Values from experiment

Ti (P63/mmc, α, hcp) by measurement -> unit cell a = 2.945 Å, c = 4.669 Å
La0.67Ca0.33MnO3 (orthorhombic) by measurement -> unit cell a = 5.457 Å, b = 5.451 Å, c = 7.708 Å
Al by measurement -> unit cell a = 4.05 Å
ZnCd(SeCN)4 (tetragonal) by measurement -> unit cell a = 11.331 Å, c = 4.631 Å
ZrO2 (monoclinic) by measurement -> unit cell a = 5.145 Å, b = 5.207 Å, c = 5.311 Å
ErCoO3 (powder, orthorhombic perovskite, Pbnm, 600 K) by measurement -> unit cell a = 5.147 Å, b = 5.438 Å, c = 7.381 Å
Mg4.05Fe2.50Mn0.17Ca0.35Si7.9Al0.1O22(OH)2 (cummingtonite) by measurement -> unit cell a = 9.51 Å, b = 18.19 Å, c = 5.33 Å
BiSCl (SbSI type) by measurement -> unit cell a = 7.7 Å, b = 4 Å
Bi2Sr2CuO6 (film, c-axis oriented MBE film, oxygen content not determined) by measurement -> unit cell c = 24.7 Å
MnBi (room-temperature phase, 298 K) by measurement -> unit cell a = 4.287 Å, c = 6.118 Å
Co0.1Mg0.9Al2O4 (Fd-3m, spinel) by measurement -> unit cell a = 8.087 Å
Na2Ca4(CO3)5 (P63mc, burbankite, recovered from high pressure) by measurement -> unit cell a = 10.374 Å, c = 6.259 Å
Mg3Sb2 (P-3m1, trigonal) by measurement -> unit cell a = 4.54 Å, c = 7.23 Å
NdMnO3 (GdFeO3 type, Pnma setting) by measurement -> unit cell a = 5.723 Å, b = 7.587 Å, c = 5.421 Å
Re2O7 by measurement -> unit cell a = 12.508 Å, b = 15.196 Å, c = 5.448 Å
Ba2Mo15Se19 (R-3c) by measurement -> unit cell a = 9.88 Å, c = 57.6 Å
SiC (R3m, hexagonal, Mod. I) by measurement -> unit cell a = 3.095 Å, c = 37.95 Å
VC0.47 (P63/mmc, β-V2C, hexagonal L3' type) by measurement -> unit cell a = 2.885 Å, c = 4.57 Å
HgMn (Pm-3m, CsCl type) by measurement -> unit cell a = 3.316 Å
MnAs (P63/mmc, NiAs type, 293 K) by measurement -> unit cell a = 3.71 Å, c = 5.691 Å
FeP2 (marcasite) by measurement -> unit cell a = 4.971 Å, b = 5.654 Å, c = 2.719 Å
NiTiO3 (R-3, ilmenite type) by measurement -> unit cell a = 5.039 Å, c = 13.811 Å
FeO (Fm-3m, wüstite, rock-salt, non-stoichiometric, iron-deficient) by measurement -> unit cell a = 4.31 Å
S3N2O2 by measurement -> unit cell a = 16.389 Å, b = 4.572 Å, c = 6.79 Å
Lu2O3 by measurement -> unit cell a = 10.391 Å
Ba3Ce2(CO3)5F2 (cebaite-(Ce)) by measurement -> unit cell c = 13.239 Å
La2Hf2O7 (Fd-3m, pyrochlore) by measurement -> unit cell a = 10.77 Å
Ag5Zn8 (I-43m, gamma-brass type (D8_2)) by measurement -> unit cell a = 9.341 Å
Er2S3 (monoclinic) by measurement -> unit cell a = 10.07 Å, b = 4 Å, c = 17.33 Å
TaON by measurement -> unit cell a = 4.958 Å, b = 5.027 Å, c = 5.175 Å
Ho2Si2O7 (B-type (triclinic)) by measurement -> unit cell a = 6.612 Å, b = 6.669 Å, c = 12.085 Å
Sr(Li0.5Re0.5)O3 (Fm-3m, (NH4)3FeF6 type) by measurement -> unit cell a = 7.87 Å